Reported measurements

Experiment gives BaS (powder, B2, high-pressure phase, extrapolated to zero pressure) a pressure derivative of the bulk modulus of 7.8. Experiments find that Mg2SiO4 (Pnma, olivine (forsterite), compression up to 6 GPa) has a pressure derivative of the bulk modulus of 4.2. Experiments find that TlS (I4/mcm, polycrystal, TlSe type (TlS I), 298 K) has a pressure derivative of the bulk modulus of 6.7. Experiments find that BaF2 (Fm-3m, frankdicksonite, adiabatic modulus) has a pressure derivative of the bulk modulus of 5.05. Experiments find that MgF2 (P42/mnm, rutile) has a pressure derivative of the bulk modulus of 5.06. Experiments find that CdSe has a pressure derivative of the bulk modulus of 5.3. Experiment gives CaMgSi2O6 (C2/c, diopside, 298 K) a pressure derivative of the bulk modulus of 6.2. Experiments find that Sr (isothermal, 298 K) has a pressure derivative of the bulk modulus of 2.498. Experiment gives GaSb (298 K) a pressure derivative of the bulk modulus of 4.7. Experiments find that SrS has a pressure derivative of the bulk modulus of 5.5. Experiment gives Cd (isothermal) a pressure derivative of the bulk modulus of 4.9. Experiment gives CaO a pressure derivative of the bulk modulus of 5.3.